Experiment gives CdS (approximate, for Cl, 1073 K) a diffusion coefficient of 3e-10 cm²/s.
Experiments find that Cu (for Ni, 1223 K) has a diffusion coefficient of 2.1e-10 cm²/s.
Experiments find that Cu (self-diffusion, Cu-64, for Cu, 1303 K) has a diffusion coefficient of 2.8e-09 cm²/s.
Experiment gives Al (for Zn, 773 K) a diffusion coefficient of 2e-09 cm²/s.
Experiment gives CdS (approximate value, for Se, 1173 K) a diffusion coefficient of 1.2e-09 cm²/s.
Experiment gives Fe (γ, for H, 1373 K) a diffusion coefficient of 0.00028 cm²/s.
Experiment gives Si (approximate, for Ca, 1373 K) a diffusion coefficient of 6e-14 cm²/s.
Experiments find that As40S60 (amorphous, thermal diffusion of 30 nm Ag layer into bulk glass, for Ag, 393 K) has a diffusion coefficient of 1.6e-14 cm²/s.
Experiment gives Fe (γ, for W, 1373 K) a diffusion coefficient of 3.9e-12 cm²/s.
Experiment gives Cu0.775Zn0.225 (intrinsic chemical diffusion coefficient at marker plane, 22.5% Zn, for Zn, 1058 K) a diffusion coefficient of 5.1e-09 cm²/s.
Experiment gives SiO2 (amorphous, Herasil fused quartz, for Na, 1573 K) a diffusion coefficient of 3.85e-05 cm²/s.
Experiment gives Fe (fcc, for C, 1183 K) a diffusion coefficient of 1.1e-07 cm²/s.